Measured properties

| compound | bond length [Å], experimental |
|---|---|
| RbAl(SO4)2(H2O)12 (6 equal neighbours, for Rb-O) | 3.07 |
| Cu (at the melting point, for Cu-Cu, 1358 K) | 2.62 |
| KZr2(PO4)3 (R-3c, for Zr-O) | 2.06 |
| Tm3Fe5O12 (Ia-3d, garnet, tetrahedral Fe site, for Fe-O, 673 K) | 1.863 |
| BiCl1.167 (shortest bond, in Bi2Cl8 2- ion, for Bi-Cl) | 2.6 |
| CuSO4(H2O)5 (water-sulfate bond with O...O 2.99 A, for O-H) | 0.96 |
| Tl2Ba2CuO5.996 (Tl-2201, tetragonal, sample with Tc 73 K, for Cu-O) | 1.9312 |
| BN (P63/mmc, hexagonal, intralayer, for B-N, in the basal plane) | 1.445 |
| PbSO4 (anglesite, average over the 12 M-O bonds of the polyhedron, for Pb-O) | 2.87 |
| Cs (Im-3m, bcc, for Cs-Cs, 100 K) | 5.24 |
| Rb (for Rb-Rb) | 4.87 |
| Mn2GeO4 (Imma, β, modified spinel, mean, for Mn-O) | 2.189 |